- AlSb (298 K): refractive index (experimental) 3.2